Measured properties

Q: What activation energy of diffusion has been measured for Si (for Ge, 1423 to 1623 K)?
A: 5.3 eV.

Q: What activation energy of diffusion has been measured for Si (interstitial diffusion, for Fe, 1073 to 1343 K)?
A: 0.65 eV.

Q: What activation energy of diffusion has been measured for Ni (fcc, dilute limit, lowest of three temperature ranges, for H)?
A: 0.4 eV.

Q: What activation energy of diffusion has been measured for Si (singly negative defect component, equilibrium, for Sb)?
A: 4.08 eV.

Q: What activation energy of diffusion has been measured for Na (bcc, for Au)?
A: 0.1 eV.

Task: give the experimental result for Si (for Si, 1373 to 1573 K).
Answer: activation energy of diffusion 5.14 eV

Q: What activation energy of diffusion has been measured for As33S67 (amorphous, film, thermal dissolution of Ag layer, under weak broad-band illumination, for Ag, 372 to 390 K)?
A: 1.33 eV.

Q: What activation energy of diffusion has been measured for Ge (effective, vacancy-controlled, low dislocation density, for Cu)?
A: 1.55 eV.

Task: give the experimental result for Si (neutral vacancy component, for B).
Answer: activation energy of diffusion 3.36 eV

Task: give the experimental result for Zn (P63/mmc, hcp, for Zn).
Answer: activation energy of diffusion 0.94534 eV

Q: What activation energy of diffusion has been measured for Pb (foils and single crystals, for Pb)?
A: 1.2099 eV.

Task: give the experimental result for Cu (fcc, for Ag).
Answer: activation energy of diffusion 2 eV

Task: give the experimental result for Mo5Si3 (vacuum siliconizing of Mo, for Si).
Answer: activation energy of diffusion 5.4639 eV

Task: give the experimental result for Si (interstitial B migration, heavily boron-doped, not equilibrium dopant diffusion, for B).
Answer: activation energy of diffusion 0.6 eV

Task: give the experimental result for KBr (vacancy-pair contribution only, for Br).
Answer: activation energy of diffusion 2.6 eV

Q: What activation energy of diffusion has been measured for Fe (fcc, for Fe)?
A: 2.89 eV.

Q: What activation energy of diffusion has been measured for Fe (Im-3m, α, for D, 573 to 1173 K)?
A: 0.083 eV.

Q: What activation energy of diffusion has been measured for Tl2Se (polycrystal, for Se, 423 to 573 K)?
A: 0.58 eV.

Task: give the experimental result for Ge (trace concentration, for Sb, 1110 to 1173 K).
Answer: activation energy of diffusion 2.4718 eV

Task: give the experimental result for MgO (for O).
Answer: activation energy of diffusion 3.45 eV

Task: give the experimental result for KCl (low-temperature region, approximate, for Kr, 448 to 523 K).
Answer: activation energy of diffusion 1.1 eV

Q: What activation energy of diffusion has been measured for SiO2 (amorphous, silica glass, for OH, 713 to 1423 K)?
A: 0.85948 eV.

Task: give the experimental result for Ni (deuterium-charged, after annealing to reduce D content, for D).
Answer: activation energy of diffusion 0.39 eV

Task: give the experimental result for Si0.2Ge0.8 (unstrained, for Ge).
Answer: activation energy of diffusion 3.48 eV

Task: give the experimental result for Si (extrinsic, As surface concentration above 1e20 cm-3, for As, 973 to 1373 K).
Answer: activation energy of diffusion 4.45 eV

Q: What activation energy of diffusion has been measured for LiNbO3 (effective, proton exchange in benzoic acid, for H, along a)?
A: 0.954 eV.

Task: give the experimental result for Ge (for Ge).
Answer: activation energy of diffusion 2.94 eV

Q: What activation energy of diffusion has been measured for NaCl (for Ca, 892 to 1010 K)?
A: 1.14 eV.

Q: What activation energy of diffusion has been measured for Ge (approximate value, for P, 923 to 1173 K)?
A: 2.5 eV.

Q: What activation energy of diffusion has been measured for Si (for Pt, 723 to 1073 K)?
A: 1.9 eV.

Q: What activation energy of diffusion has been measured for In (for Ag, along c)?
A: 0.501 eV.

Q: What activation energy of diffusion has been measured for W (bcc, volume self-diffusion, for W)?
A: 6.65 eV.